Hg4K has a gap of 0 eV. It is a metal. KYbSiS4 has a 2.34 eV gap.